Reported measurements

composition & method & unit cell \\
\hline
FePb5Sn3Sb2S14 (franckeite) & experiment & a = 46.9 Å, b = 5.82 Å, c = 17.3 Å \\
Al12Mn (Im-3, 1/0 cubic approximant) & experiment & a = 7.5 Å \\
NdMn2Ge2 (I4/mmm, powder, ThCr2Si2 type) & experiment & a = 4.105 Å, c = 10.912 Å \\
ZnO (P63mc, wurtzite, 298 K) & experiment & a = 3.252 Å, c = 5.213 Å \\
MoO3 (film, orthorhombic, minor phase (3.69%) in 3 at.% Mo-doped In2O3 film) & experiment & a = 3.938 Å, b = 13.931 Å, c = 3.661 Å \\
Hf2FeNi (Pm-3m, CsCl type) & experiment & a = 3.172 Å \\
Ni10P3Sn5 (Ni10P3Sn5 type, triclinic, in Ni-P-Sn sample annealed at 200 °C) & experiment & c = 10.109 Å \\
CaC2 (I4/mmm, I, tetragonal) & experiment & a = 3.89 Å, c = 6.38 Å \\
CsGaSnS4 (α, orthorhombic) & experiment & c = 12.434 Å \\
EuPo (Fm-3m, NaCl type, 298 K) & experiment & a = 6.72 Å \\
Pb2Ag3Sb3S8 (diaphorite) & experiment & a = 15.85 Å, b = 32.09 Å, c = 5.9 Å \\
SrZrO3 (Pm-3m, cubic perovskite, 1360 K) & experiment & a = 4.154 Å \\